compound	melting point (experimental) [°C]
TlPb2Br5	395
MgO (cubic)	2800
Na2SO4	887
Na3PO4(H2O)12 (incongruent)	65
TaB2	3150
CaBr2(H2O)6	38
Al3Zr (I4/mmm, D0_23, congruent)	1580
Cr3C2	1800
Ni (nitrogen gas thermometer scale)	1450
Zn0.09Ga0.91As0.91Se0.09 (congruent, azeotropic composition of ZnSe-GaAs)	1230
YBa2Cu3O7 (approximate value)	1000
ThSe (stoichiometric)	1880
Na2Ca(SO4)2	944
BeO	2590
Tl3Sn2Se5 (incongruent)	490
Mg	649